Values from experiment

- Al (soft, electrical conductor grade, 293 K): resistivity (measured) 2.803 μΩ cm
- Mo0.835W0.165 (293 K): resistivity (measured) 8.3 μΩ cm
- W (2000 K): resistivity (measured) 56.67 μΩ cm
- Zn (conductivity, 293 K): resistivity (measured) 5.75 μΩ cm
- Fe28Ni50Mo4B17Si (amorphous, melt-spun ribbon): resistivity (measured) 163 μΩ cm
- As (polycrystal, α (metallic, rhombohedral), 293 K): resistivity (measured) 33.3 μΩ cm
- W (conductivity, dc, 298 K): resistivity (measured) 5.49 μΩ cm
- MgCu2 (alloy with 16.05 wt% Mg, 298 K): resistivity (measured) 5.588 μΩ cm
- Ni0.8068Fe0.1394Ta0.0538: resistivity (measured) 64 μΩ cm
- Hf (maximum, near allotropic transition, 1775 K): resistivity (measured) 175 μΩ cm
- Ni (99%+ purity, 293 K): resistivity (measured) 6.8 μΩ cm
- Cu (polycrystal, annealed wire): resistivity (measured) 1.71 μΩ cm
- Pt0.9Ir0.1 (around room temperature): resistivity (measured) 24.8 μΩ cm
- Zn2Mg (298 K): resistivity (measured) 26.6 μΩ cm
- Fe0.651Ni0.349: resistivity (measured) 90 μΩ cm
- Cd (hexagonal, along c, 273 K): resistivity (measured) 7.65 μΩ cm
- Cu0.989Ni0.011 (273 K): resistivity (measured) 2.71 μΩ cm
- Th (Fm-3m, fcc, approximate): resistivity (measured) 13 μΩ cm
- As: resistivity (measured) 34.5 μΩ cm
- Pt (600 K): resistivity (measured) 21.8 μΩ cm
- Pt0.7439Ir0.2523Ru0.0038: resistivity (measured) 33 μΩ cm
- NbGe2 (298 K): resistivity (measured) 67 μΩ cm
- Tm (polycrystal, 298 K): resistivity (measured) 74 μΩ cm
- K (electrical conductivity, 298 K): resistivity (measured) 6.99 μΩ cm